Researchers measured HoDyYGdTb (Sm-type, to dhcp, onset on compression) and found that its transition pressure is 26.7 GPa.
When Ge (Fd-3m, diamond, to beta-Sn structure, approximate) is measured, the transition pressure is 11 GPa.
When NH4HSO4 (between modifications I and III, 403 K) is measured, the transition pressure is 0.1824 GPa.
When Er (to hR9) is measured, the transition pressure is 12.4 GPa.
When GaPO4 (powder, I' (from low-cristobalite), to phase II, likely orthorhombic Cmcm, non-hydrostatic, increasing pressure, 298 K) is measured, the transition pressure is 3.1 GPa.
When Ti (P63/mmc, α (hcp, Mg type), to ω, hP3) is measured, the transition pressure is 2 GPa.
When HgTe (F-43m, zincblende, to distorted zincblende, alternative sequence, 298 K) is measured, the transition pressure is 2.25 GPa.
Researchers measured Al2O3 (R-3c, corundum, to Rh2O3-II type, above 2000 K) and found that its transition pressure is 96 GPa.
When P (As-type rhombohedral, to simple cubic structure, approximate, 543 K) is measured, the transition pressure is 9 GPa.
Researchers measured Fe2SiO4 (olivine, to spinel structure, 873 K) and found that its transition pressure is 3.8 GPa.
When Rb (oC52 (Rb-III), to incommensurate tI19.3 (Rb-IV), 298 K) is measured, the transition pressure is 16.6 GPa.
Researchers measured La (Fm-3m, β (fcc, Cu type), to δ) and found that its transition pressure is 7 GPa.
Researchers measured GaN (P63mc, wurtzite, approximate, to rocksalt or NiAs structure) and found that its transition pressure is 50 GPa.
When SrCO3 (Pnma, strontianite (aragonite type), to post-aragonite structure (Pmmn), on compression) is measured, the transition pressure is 26 GPa.
Researchers measured YbTe (Fm-3m, NaCl type, isostructural transition with valence change II to III) and found that its transition pressure is 15 GPa.
When Ni2SiO4 (olivine, to spinel (gamma) structure, approximate value, 1273 K) is measured, the transition pressure is 3 GPa.